Measured properties

compound, source, heat capacity [J/(mol K)]
"Pt (mean over the temperature range, 273 to 373 K)", lab-measured, 26.1
NaI (Fm-3m), lab-measured, 52.5
"CaCO3 (powder, precipitated filler grade)", lab-measured, 88
"Nb (bcc, 293 K)", lab-measured, 25.3
"HgSe (F-43m, zinc blende, 300 K)", lab-measured, 49.79
"CaCl2 (hydrophilite, 298 K)", lab-measured, 72.83
"Zr (α, hcp, 298 K)", lab-measured, 25.2
C (graphite), lab-measured, 8.61
Ni (293 K), lab-measured, 25.9
"Al2O3 (ceramic, 99.9% pure, 298 K)", lab-measured, 79
Rb2U4O13 (298.15 K), lab-measured, 420
WO3 (298 K), lab-measured, 72.8
TiB2 (303.15 K), lab-measured, 45.24
Pd4Se (298.15 K), lab-measured, 137
Rb2U4O11 (298.15 K), lab-measured, 365.6
"BN (P63/mmc, hexagonal, B12 type, 298 K)", lab-measured, 20.01